Experimental results

Researchers measured Mg7Si2H6O14 (phase A) and found that its density is 2.95 g/cm³. Researchers measured SiO2 (Fd-3m, cubic) and found that its density is 2.21 g/cm³. When Ir (initial density of shock samples) is measured, the density is 22.484 g/cm³. Researchers measured CaAl2Si7O18(H2O)7 (stilbite, printed as specific gravity) and found that its density is 2.2 g/cm³. Researchers measured Al2O3 (powder, gamma, specific gravity) and found that its density is 3.6 g/cm³. When Er (printed as specific gravity) is measured, the density is 9.045 g/cm³. Researchers measured Fe0.601Si0.399 (α (bcc)) and found that its density is 6.77 g/cm³. Researchers measured Mn3Ce2(NO3)12(H2O)24 (R-3, 273 K) and found that its density is 2.102 g/cm³. When SrCO3 (strontianite, specific gravity, rounded) is measured, the density is 3.7 g/cm³. Researchers measured Fe2Si2Al9 (β, tetragonal) and found that its density is 3.5 g/cm³. Researchers measured SiO2 (β-tridymite (hexagonal), intermediate form, stable 117-163 C) and found that its density is 2.24 g/cm³. Researchers measured Cu4CoGe2S7 (monoclinic, from X-ray lattice parameters) and found that its density is 4.396 g/cm³. When SrTiO3 (from specific gravity) is measured, the density is 5.13 g/cm³. Researchers measured Ni2FeAs2 (oregonite, calculated from X-ray cell) and found that its density is 6.92 g/cm³. When Co (ε, hexagonal) is measured, the density is 8.85 g/cm³. When BrF5 (solid, solid at melting point, 212 K) is measured, the density is 3.09 g/cm³.